compound, source, monoclinic angle β [°]
"K2Al3Li2AlSi7O20(OH)4 (lepidolite, 2M2 mica, monoclinic)", measured, 98
Ca2(H2O)10Al4Si12O32 (goosecreekite), measured, 105.72
CaSiO3 (wollastonite-2M), measured, 95.37
Ca8Al4(OH)24(CO3)0.78Cl1.30(OH)1.14(H2O)11.02 (hydrocalumite), measured, 104.32